compound, source, standard entropy [J/(mol K)]
BeSO4(H2O)4 (298 K), experimental, 233
Ga2Se3 (298 K), experimental, 194.14
AgSbS2 (298 K), experimental, 175.1
CaTiO3 (298 K), experimental, 93.72
BaCrO4 (298 K), experimental, 158.6
"LiF (cubic, 298 K)", experimental, 35.9
"CuSO4(H2O)3 (monoclinic, 298 K)", experimental, 222.2
"NH4Br (solid, 298 K)", experimental, 110
Mg(NO3)2(H2O)6 (monoclinic), experimental, 453
Cd (298 K), experimental, 51.5
K2O (298 K), experimental, 94.1
"Zn2SiO4 (R-3, willemite, 298.15 K)", experimental, 131.4
RbI (298 K), experimental, 118.11
CrP (298 K), experimental, 46
"KAlSi3O8 (sanidine, 298 K)", experimental, 232.9
"GaTe (monoclinic, 298 K)", experimental, 85.4
"Tl2CrO4 (orthorhombic, 298 K)", experimental, 247
RbBr (298.15 K), experimental, 109.9
"Ti (hexagonal, 298 K)", experimental, 30.7
"S (α, orthorhombic, 298 K)", experimental, 32.07
"SO3 (β, 298 K)", experimental, 70.7
VC (298 K), experimental, 27.6
"Mg (P63/mmc, hcp, 293 K)", experimental, 32.6
"Ta2N (hexagonal, 298 K)", experimental, 74.5
MoCl5 (298 K), experimental, 238
Sb2S3 (298 K), experimental, 182
Na2MoO4 (298 K), experimental, 159.5
"ZnSiO3 (monoclinic, 298 K)", experimental, 89.5
Re2Te5 (298 K), experimental, 253.3
Ca(VO3)2 (298 K), experimental, 179.1
Zn(OH)2 (orthorhombic), experimental, 75
"FeF2 (tetragonal, 298 K)", experimental, 87